Reported measurements

## Ti2GaN (MAX phase)
Lab-measured results
unit cell: a = 3 Å, c = 13.3 Å

## NaCa4Si8O20F(H2O)8 (natroapophyllite)
Lab-measured results
unit cell: a = 8.875 Å, b = 8.881 Å, c = 15.79 Å

## Ni3Sn2 (P63/mmc, B8, approximate composition)
Lab-measured results
unit cell: a = 4.08 Å, c = 5.18 Å

## EuTb2S4 (I-43d, Th3P4 type)
Lab-measured results
unit cell: a = 8.462 Å

## Pr7O6(BO3)(PO4)2 (monoclinic)
Lab-measured results
unit cell: a = 6.894 Å

## Cu2HgI4 (F-43m, cubic B3, high-temperature phase, above 70 C)
Lab-measured results
unit cell: a = 6.115 Å

## UCoAl (P-62m, Fe2P type, along a)
Lab-measured results
unit cell: a = 6.686 Å

## W2C (close-packed hexagonal)
Lab-measured results
unit cell: a = 2.986 Å

## Li2MgZrO4 (I41/amd, α-LiFeO2 type)
Lab-measured results
unit cell: a = 4.209 Å, c = 9.145 Å

## Te (spiral)
Lab-measured results
unit cell: a = 4.45 Å

## CrB (orthorhombic)
Lab-measured results
unit cell: b = 7.858 Å

## TlBa2Ca2Cu3O9 (Tl-1223, self-flux grown, nominal oxygen content)
Lab-measured results
unit cell: c = 15.92 Å

## USeTe (PbCl2 type)
Lab-measured results
unit cell: a = 4.41 Å, b = 7.7 Å, c = 9.08 Å

## CdTe (F-43m, zincblende (B3))
Lab-measured results
unit cell: a = 6.43 Å

## CeAl (polycrystal, CeAl type)
Lab-measured results
unit cell: a = 9.27 Å, b = 7.68 Å, c = 5.76 Å

## Cu2GeSe3 (monoclinic)
Lab-measured results
unit cell: a = 6.772 Å